Measured properties

Measurements on Mg0.884Al0.116 (P63/mmc, A3 (hcp), solid solubility limit) yield a unit cell of a = 3.169 Å, c = 5.158 Å.
By experiment, one obtains for YAlO3 (Pbnm setting) a unit cell of a = 5.172 Å, b = 5.327 Å, c = 7.361 Å.
Measurements on Mg0.32Er0.68 (Im-3m, β, W type (bcc)) yield a unit cell of a = 3.81 Å.
Measurements on Zn8(BO3)3O2(OH)3 (R32) yield a unit cell of a = 8.006 Å, c = 17.751 Å.
Measurements on K2ZrSi2O7 (khibinskite, synthetic, B2/m setting with c unique, gamma 117 deg 04 min) yield a unit cell of a = 19.188 Å, b = 14.072 Å, c = 11.075 Å.
By experiment, one obtains for Pb13CuSb7S24 (meneghinite) a unit cell of a = 11.343 Å, b = 24.028 Å, c = 4.126 Å.
Measurements on Tc (P63/mmc, hcp, 298 K) yield a unit cell of a = 2.74 Å, c = 4.398 Å.
Measurements on LiMnAs (P4/nmm, powder) yield a unit cell of a = 4.263 Å, c = 6.179 Å.
Measurements on Cr7S8 (hexagonal) yield a unit cell of a = 3.46 Å, c = 5.76 Å.
Measurements on Mn3GaN (Pm-3m, powder, perovskite type, 293 K) yield a unit cell of a = 3.903 Å.
By experiment, one obtains for ScAlZn5O8 (R-3m, (1,5)-type) a unit cell of a = 3.245 Å, c = 56.46 Å.
Measurements on Cd4SiSe6 (α, monoclinic) yield a unit cell of c = 12.8 Å.
Measurements on NiPo (P63/mmc, NiAs type) yield a unit cell of c = 5.662 Å.
Measurements on Rb2MgF4 (I4/mmm, K2NiF4 type) yield a unit cell of a = 4.055 Å, c = 13.79 Å.
Measurements on Al3Co (orthorhombic (o-Al13Co4)) yield a unit cell of a = 14.46 Å, b = 8.156 Å, c = 12.36 Å.
Measurements on SrCO3 (orthorhombic G0_2) yield a unit cell of b = 8.404 Å, c = 5.118 Å.
Measurements on Bi2TeO5 (smirnite) yield a unit cell of a = 16.447 Å, b = 5.513 Å, c = 11.579 Å.
By experiment, one obtains for FeCuNi2 (fcc, phase formed by annealing FeCu4Ni3 at 650 C) a unit cell of a = 3.565 Å.
By experiment, one obtains for SrNaPO4 (β-K2SO4 type) a unit cell of a = 7.33 Å, b = 5.4 Å, c = 9.57 Å.
Measurements on C76 (film, fcc fullerite) yield a unit cell of a = 15.3 Å.
Measurements on PuAl3 (hexagonal) yield a unit cell of a = 6.082 Å, c = 14.433 Å.
By experiment, one obtains for AgGdSe2 (tetragonal, AgYbS2 type) a unit cell of a = 8.01 Å, c = 12.45 Å.
By experiment, one obtains for K (bcc, 298 K) a unit cell of a = 5.344 Å.
By experiment, one obtains for NH4Cs2(UO2)2F7 a unit cell of a = 6.526 Å, b = 8.553 Å, c = 12.434 Å.